Measured properties

When SrWO4 is measured, the bulk modulus is 64 GPa.
Researchers measured Y2SiO5 (C2/c, ceramic, X2) and found that its bulk modulus is 108 GPa.
Researchers measured (NO)NO3 (ionic nitrosonium nitrate, zero-pressure value from equation of state) and found that its bulk modulus is 45 GPa.
When SiO2 (P42/mnm, stishovite) is measured, the bulk modulus is 280 GPa.